Values from experiment

Task: give the experimental result for Ba2Si3O8 (at 589 nm, middle principal value).
Answer: refractive index 1.625

Task: give the experimental result for LiNbO3 (at 800 nm, in the basal plane).
Answer: refractive index 2.28

Q: What refractive index has been measured for PbNb4O11 (at 1064.2 nm, along a, 298 K)?
A: 2.2979.

Task: give the experimental result for TlI (at 546 nm, 298 K).
Answer: refractive index 2.85

Q: What refractive index has been measured for Ca3Al2(OH)12 (at 589 nm, isometric)?
A: 1.605.

Task: give the experimental result for BaTi4O9 (at 589 nm, orthorhombic, least principal value).
Answer: refractive index 2.38

Q: What refractive index has been measured for NaCl (infrared window material)?
A: 1.49.

Q: What refractive index has been measured for Si43N54O3 (amorphous, film, PECVD film at 300 C, Auger composition, hydrogen not counted, 298 K)?
A: 1.85.

Task: give the experimental result for CaSn(BO3)2 (R-3, at 589 nm, nordenskiöldine, dolomite type, natural mineral, in the basal plane).
Answer: refractive index 1.778

Q: What refractive index has been measured for Na4Al3Si9O24Cl (at 589 nm, marialite (scapolite type), in the basal plane)?
A: 1.54.

Task: give the experimental result for Sc2Si2O7 (at 589 nm, thortveitite, middle principal value).
Answer: refractive index 1.793

Q: What refractive index has been measured for Ca3Al2(SiO4)3 (Ia-3d, at 589 nm, grossular, tsavorite, trace V and Cr)?
A: 1.74.

Task: give the experimental result for BaPt(CN)4(H2O)4 (yellow, monoclinic, least principal value).
Answer: refractive index 1.6704

Task: give the experimental result for SiC (P63mc, at 650.9 nm, 2H, along c).
Answer: refractive index 2.6892

Task: give the experimental result for SiO2 (at 198413 nm, quartz, in the basal plane, 298 K).
Answer: refractive index 2.1114

Task: give the experimental result for CdTe (at 5300 nm, cubic).
Answer: refractive index 2.71